Measured properties

Ti0.17U0.83 (intrinsic diffusion, 16.5-18 at.% Ti, for U) by measurement -> activation energy of diffusion 161.2 kJ/mol
Ni (for Cu, 1048 to 1323 K) by measurement -> activation energy of diffusion 255.5 kJ/mol
CaAl2Si2O8 (anorthite, for O) by measurement -> activation energy of diffusion 217 kJ/mol
Fe0.9703Mn0.0297 (polycrystal, for Mn, 983 to 1573 K) by measurement -> activation energy of diffusion 222.3 kJ/mol
Pb0.128Tl0.872 (for Pb, 480 to 504 K) by measurement -> activation energy of diffusion 124.4 kJ/mol
Ni (fcc, for Ni) by measurement -> activation energy of diffusion 283 kJ/mol
Fe0.742Mn0.258 (for Mn, 1263 to 1513 K) by measurement -> activation energy of diffusion 251.6 kJ/mol
Th (beta, for C, 1713 to 1953 K) by measurement -> activation energy of diffusion 113 kJ/mol